By experiment, one obtains for In (tetragonal, adiabatic, 300 K) an elastic constant C44 of 6.5 GPa.
Measurements on AgBr (bromyrite, 573 K) yield an elastic constant C44 of 6.1 GPa.
By experiment, one obtains for Nd (dhcp) an elastic constant C44 of 15 GPa.
By experiment, one obtains for Bi12GeO20 (cubic) an elastic constant C44 of 23 GPa.
By experiment, one obtains for Sn an elastic constant C44 of 22 GPa.
Measurements on Mg2Ge (Fm-3m) yield an elastic constant C44 of 46 GPa.
Measurements on Zn yield an elastic constant C44 of 38 GPa.
Measurements on H2O (ice, adiabatic, 257 K) yield an elastic constant C44 of 3.2 GPa.
By experiment, one obtains for Be (P63/mmc, hcp, adiabatic, 298 K) an elastic constant C44 of 155 GPa.
Measurements on Zn (hexagonal, 450 K) yield an elastic constant C44 of 34 GPa.
By experiment, one obtains for SiO2 (α-quartz, constant electric field, adiabatic, 300 K) an elastic constant C44 of 58 GPa.
Measurements on Mn2SiO4 (700 K) yield an elastic constant C44 of 42 GPa.
Measurements on Nd yield an elastic constant C44 of 15 GPa.
Measurements on RbCl (Fm-3m, NaCl structure, adiabatic, 298 K) yield an elastic constant C44 of 4.7 GPa.
By experiment, one obtains for Mg0.94Fe0.06SiO3 (orthorhombic pyroxene, 298 K) an elastic constant C44 of 80 GPa.
Measurements on SiO2 (β-SiO2 (hexagonal), 873 K) yield an elastic constant C44 of 36 GPa.
By experiment, one obtains for Ta0.962Re0.038 (Im-3m, bcc, 300 K) an elastic constant C44 of 84 GPa.
Measurements on Mo (73 K) yield an elastic constant C44 of 111 GPa.
By experiment, one obtains for YLiF4 an elastic constant C44 of 41 GPa.
By experiment, one obtains for Hf (α, hcp, lowest temperature with data) an elastic constant C44 of 60 GPa.
Measurements on NaCl (Fm-3m, rocksalt, adiabatic, 270 K) yield an elastic constant C44 of 13 GPa.
Measurements on SiO2 (amorphous, 296 K) yield an elastic constant C44 of 31 GPa.
By experiment, one obtains for Ba2NaNb5O15 an elastic constant C44 of 65 GPa.
By experiment, one obtains for PbTiO3 (cubic paraelectric, 783 K) an elastic constant C44 of 62 GPa.
By experiment, one obtains for Ag an elastic constant C44 of 46 GPa.
Measurements on Ta (bcc, 298 K) yield an elastic constant C44 of 82 GPa.
By experiment, one obtains for C (diamond, 298 K) an elastic constant C44 of 566 GPa.
By experiment, one obtains for KI (cubic, 298 K) an elastic constant C44 of 3.7 GPa.
Measurements on Li (Im-3m, A2, adiabatic, 298 K) yield an elastic constant C44 of 8.8 GPa.
Measurements on Re (hexagonal, 293 K) yield an elastic constant C44 of 168 GPa.
Measurements on Hg5Ga2Te8 (77 K) yield an elastic constant C44 of 22 GPa.
Measurements on Co79Al10W11 (Co3(Al,W), γ', at liquid helium temperature) yield an elastic constant C44 of 162 GPa.